Q: What linear thermal expansion coefficient has been measured for Cu (293 to 473 K)?
A: 17.28 10⁻⁶/K.

Task: give the experimental result for NiSeO4 (from polynomial fit up to 500 C, along c, 273 K).
Answer: linear thermal expansion coefficient 13.9 10⁻⁶/K

Task: give the experimental result for KBr (780 K).
Answer: linear thermal expansion coefficient 58 10⁻⁶/K

Task: give the experimental result for Gd (in the basal plane, 310 K).
Answer: linear thermal expansion coefficient 6 10⁻⁶/K

Task: give the experimental result for Be (P63/mmc, hcp, along a, 273 K).
Answer: linear thermal expansion coefficient 10.6 10⁻⁶/K

Q: What linear thermal expansion coefficient has been measured for Nd2O2Te (300 K)?
A: 12.5 10⁻⁶/K.

Task: give the experimental result for Si (Au-doped, 298 K).
Answer: linear thermal expansion coefficient 2.5 10⁻⁶/K

Q: What linear thermal expansion coefficient has been measured for Al (298 K)?
A: 22.5 10⁻⁶/K.

Q: What linear thermal expansion coefficient has been measured for MgO (ceramic, rough typical value)?
A: 12 10⁻⁶/K.

Task: give the experimental result for CaSO4(H2O)2 (gypsum, mean over directions, 285 to 298 K).
Answer: linear thermal expansion coefficient 25 10⁻⁶/K

Task: give the experimental result for ZnO (293 K).
Answer: linear thermal expansion coefficient 4.3 10⁻⁶/K

Task: give the experimental result for SiO2 (amorphous, fused quartz, 303 to 373 K).
Answer: linear thermal expansion coefficient 0.52 10⁻⁶/K

Task: give the experimental result for Sb (mean from 0 °C, along c, 273.15 to 673.15 K).
Answer: linear thermal expansion coefficient 19.5 10⁻⁶/K

Q: What linear thermal expansion coefficient has been measured for Pb (chemical lead, commercial purity, 183 to 292 K)?
A: 26.5 10⁻⁶/K.

Task: give the experimental result for C (polycrystal, graphite, pyrolytic graphite, in the basal plane, 298 K).
Answer: linear thermal expansion coefficient 0.18 10⁻⁶/K

Task: give the experimental result for (ZrO2)0.92(Sc2O3)0.08 (ceramic).
Answer: linear thermal expansion coefficient 10.7 10⁻⁶/K

Task: give the experimental result for Si (298 to 1073 K).
Answer: linear thermal expansion coefficient 3.59 10⁻⁶/K

Task: give the experimental result for C (graphite, highly oriented plate from Kapton, 3000 C, along c).
Answer: linear thermal expansion coefficient 27 10⁻⁶/K

Q: What linear thermal expansion coefficient has been measured for Nb3Sn (Pm-3n, A15, 293 K)?
A: 7.2 10⁻⁶/K.

Q: What linear thermal expansion coefficient has been measured for Pr2NiO4 (mean value, 293 to 1273 K)?
A: 13.6 10⁻⁶/K.

Task: give the experimental result for Eu (Im-3m, bcc, 298 K).
Answer: linear thermal expansion coefficient 35 10⁻⁶/K

Task: give the experimental result for CaZr4P6O24 (NaZr2P3O12 (NZP) type, along a).
Answer: linear thermal expansion coefficient -5.1 10⁻⁶/K

Task: give the experimental result for HfO2 (monoclinic).
Answer: linear thermal expansion coefficient 5.6 10⁻⁶/K

Q: What linear thermal expansion coefficient has been measured for Al6Si2O13 (mullite, along a)?
A: 3.9 10⁻⁶/K.